Reported measurements

Ca4NiTa2TiO12 (ceramic, at 4.7 GHz) by measurement -> static permittivity 31
BaTiO3 (amorphous, film, at 1 kHz) by measurement -> static permittivity 17
NH4H2PO4 (unclamped (constant stress), in the basal plane) by measurement -> static permittivity 56
ZrSiO4 (zircon, at 75 cm wavelength, along c) by measurement -> static permittivity 12.6
GaAs (cubic) by measurement -> static permittivity 13.18
Nb2O5 (Pbam, T, axis 2, through the largest natural face, along normal to largest natural face) by measurement -> static permittivity 95
SnO2 (film, RF sputtered film, 14% loss) by measurement -> static permittivity 20
(Bi0.5Na0.5)0.8(Bi0.5K0.5)0.2TiO3 (ceramic, poled, free (constant stress), eps33) by measurement -> static permittivity 884
Pb0.94La0.06(Zr0.65Ti0.35)0.985O3 (ceramic) by measurement -> static permittivity 1210
ZnS (unclamped, at 10 kHz, along a, 298 K) by measurement -> static permittivity 8.37
La3Ga5.5Ta0.5O14 (langatite, along c) by measurement -> static permittivity 77
La3Nb0.5Ga5.3Al0.2O14 (langasite type, along a, 298 K) by measurement -> static permittivity 19.5
LiTaO3 (3m, 1 kHz, near-stoichiometric Li/Ta=0.992, along c) by measurement -> static permittivity 50
NaCl (at 100 kHz, 298 K) by measurement -> static permittivity 5.9
Bi0.5Na0.35K0.1Li0.05TiO3 (ceramic, poled, free (constant stress), eps33) by measurement -> static permittivity 1190
MgF2 (at 95 kHz to 42 MHz, in the basal plane) by measurement -> static permittivity 5.45
LiNbO3 (along c) by measurement -> static permittivity 28.1
BaTe2O6 (ceramic, at microwave frequency) by measurement -> static permittivity 21
SiC (6H, along c) by measurement -> static permittivity 10
Bi4Ti3O12 (bulk value at 1 kHz, 298 K) by measurement -> static permittivity 150
Sr4Ce2Ti7O22 (ceramic, at microwave (GHz) frequency) by measurement -> static permittivity 136
Al6Si2O13 (ceramic, mullite, at 1 MHz) by measurement -> static permittivity 5.4
SiO2 (quartz, at 10 MHz, in the basal plane, 290 to 295 K) by measurement -> static permittivity 4.34
(NH4)H2PO4 (unclamped, low frequency, along c) by measurement -> static permittivity 15